Measured properties

Experiments find that Yb8LiGe13 (P21/b setting, unique axis c) has a unit cell of a = 11.32 Å, b = 15.58 Å, c = 10.82 Å.